formula & method & Debye temperature [K] \\
\hline
Ba8Ga14.64Si31.36 (powder, type-I clathrate, diffraction) & experiment & 327 \\
Cu (from T^3 range at low temperature, calorimetric) & experiment & 343 \\
Ba2DyAlO5 (ceramic, elastic) & experiment & 349.8 \\
Zn (P63/mmc, hcp, from low-temperature specific heat, calorimetric) & experiment & 316 \\
W & experiment & 315 \\
HfRh (annealed 3 h at 1600 C, calorimetric) & experiment & 270 \\
Te (from measurements near half the Debye temperature) & experiment & 130 \\
Ce0.217Y0.783Pd3 (calorimetric) & experiment & 352 \\
Sn & experiment & 201 \\
KCl0.2Br0.8 (calorimetric) & experiment & 180 \\
Ba8Ga16Si30 (from framework atomic displacement parameters, diffraction) & experiment & 387 \\
Cd (hcp) & experiment & 209 \\
Pb (chosen to fit specific heat at 100-300 K, calorimetric, 100 to 300 K) & experiment & 86 \\
ZrZn2 (cubic Laves phase (MgCu2 type), at 0 K, zero field, calorimetric) & experiment & 327 \\
Gd (from measurements near half the Debye temperature) & experiment & 160 \\
Y2C3 (low-Tc phase, Tc 10.0 K, calorimetric) & experiment & 557 \\
AgBr (from elastic constants, elastic) & experiment & 136 \\
Mo & experiment & 459 \\
LaIrSi3 (calorimetric) & experiment & 385 \\
Mg (Debye fit near T/theta = 0.3, calorimetric) & experiment & 330 \\
Ba8Zn8Ge38 (calorimetric) & experiment & 282.29 \\
C (diamond) & experiment & 2000 \\
H2 (solid, ortho-hydrogen, from heat capacity at T near half the Debye temperature, calorimetric) & experiment & 105 \\
Nb0.6Mo0.4 (calorimetric) & experiment & 371.1 \\